Experimental results

Bi2O3 (polycrystal, for Bi, 873 to 983 K) by measurement -> activation energy of diffusion 20.7 kcal/mol
Ge (for Ag, 1023 to 1173 K) by measurement -> activation energy of diffusion 23.1 kcal/mol
Ag (for Ni, 1022 to 1223 K) by measurement -> activation energy of diffusion 54.8 kcal/mol
Ti (Im-3m, polycrystal, β, for W, 1173 to 1523 K) by measurement -> activation energy of diffusion 43.9 kcal/mol
Cu (alloy with 0-9.25 at% Zn, for Zn, 914 to 1157 K) by measurement -> activation energy of diffusion 42 kcal/mol
Pu (polycrystal, ε, for Pu, 773 to 885 K) by measurement -> activation energy of diffusion 18.5 kcal/mol
U (polycrystal, β, for U, 973 to 1033 K) by measurement -> activation energy of diffusion 42 kcal/mol
Ag3Sn (polycrystal, for Sn, 473 to 673 K) by measurement -> activation energy of diffusion 22.8 kcal/mol
U (Im-3m, γ, for Ni) by measurement -> activation energy of diffusion 15.7 kcal/mol
Co0.58Al0.42 (for Co) by measurement -> activation energy of diffusion 85 kcal/mol
Co (polycrystal, paramagnetic, for Co, 1465 to 1570 K) by measurement -> activation energy of diffusion 62.2 kcal/mol
Nb0.03U0.97 (γ, intrinsic diffusion coefficient of Nb, for Nb, 966 to 1298 K) by measurement -> activation energy of diffusion 39.3 kcal/mol
AgAl11O17 (β-alumina, for Ag) by measurement -> activation energy of diffusion 4.05 kcal/mol
Ti (γ, chemical diffusion, 5 at% U, for U, 1223 to 1348 K) by measurement -> activation energy of diffusion 30.2 kcal/mol
Pb0.129Tl0.871 (polycrystal, for Tl, 479 to 596 K) by measurement -> activation energy of diffusion 25.53 kcal/mol
U0.27Zr0.73 (polycrystal, for U, 1173 to 1338 K) by measurement -> activation energy of diffusion 38.4 kcal/mol
Ag (for Cd, 773 to 1173 K) by measurement -> activation energy of diffusion 41.69 kcal/mol
Ti (polycrystal, β, higher-energy term of two listed, for Fe, 1173 to 1873 K) by measurement -> activation energy of diffusion 55 kcal/mol
Cu0.88Al0.12 (for Al, 973 to 1173 K) by measurement -> activation energy of diffusion 43 kcal/mol
FeTi (polycrystal, for Fe, 1123 to 1373 K) by measurement -> activation energy of diffusion 57.2 kcal/mol
Al0.531Ni0.469 (for Co, 1323 to 1623 K) by measurement -> activation energy of diffusion 67.6 kcal/mol
Ag0.974Tl0.026 (polycrystal, for Ag, 913 to 1073 K) by measurement -> activation energy of diffusion 41.9 kcal/mol
Be (for Ag, in the basal plane, 923 to 1173 K) by measurement -> activation energy of diffusion 43.2 kcal/mol
Fe0.3Ni0.7 (γ, 0-0.1 wt% C, for C, 1123 to 1373 K) by measurement -> activation energy of diffusion 35.46 kcal/mol
Fe0.8512Ni0.1488 (for Ni, 1425 to 1673 K) by measurement -> activation energy of diffusion 75.6 kcal/mol
Ag (for Ag, 913 to 1228 K) by measurement -> activation energy of diffusion 45.2 kcal/mol
Zr (polycrystal, β, for Fe) by measurement -> activation energy of diffusion 30 kcal/mol
Ni0.4876Ga0.5124 (polycrystal, for Ni, 1083 to 1384 K) by measurement -> activation energy of diffusion 50 kcal/mol
NaAlSi2O6(H2O) (analcime, molecular water in zeolite pores, for H2O) by measurement -> activation energy of diffusion 17 kcal/mol
Ti0.867Mn0.133 (polycrystal, for Ti, 1073 to 1623 K) by measurement -> activation energy of diffusion 41.1 kcal/mol
Co0.9478Mn0.0522 (polycrystal, from Tc up to 1473 K, for Mn) by measurement -> activation energy of diffusion 61.3 kcal/mol
Au0.525Cd0.475 (for Cd, 643 to 843 K) by measurement -> activation energy of diffusion 31 kcal/mol